## Fe7Se8 (hexagonal 3C)
Measured results
Curie temperature: 189 °C

## Fe0.28Cr0.72 (solid solution, composition approximate, about 70 wt% Cr)
Measured results
Curie temperature: 0 °C